Measured properties

Na2Mg(SO4)2(H2O)5 (P21/c, konyaite, measured specific gravity) | measured | density 2.09 g/cm³
LiFePO4 (olivine) | measured | density 3.6 g/cm³
Y2Fe14B (tetragonal) | measured | density 6.98 g/cm³
Zn2SiO4 (willemite, natural gem material, specific gravity) | measured | density 4 g/cm³
AgPbSb3S6 (andorite VI (senandorite), orthorhombic, calculated from X-ray cell) | measured | density 5.456 g/cm³
KCl (sylvite, specific gravity) | measured | density 1.993 g/cm³
Ca5(SiO4)2(SO4) (ternesite, calculated from lattice parameters) | measured | density 2.97 g/cm³
TbB6 (cubic, theoretical density from lattice) | measured | density 5.37 g/cm³
Se (gray, hexagonal) | measured | density 4.809 g/cm³
Cu0.973Sn0.027 (given as specific gravity) | measured | density 8.8 g/cm³
TiO2 (Pbca, brookite) | measured | density 4.133 g/cm³
BaSO4 (barite) | measured | density 4.46 g/cm³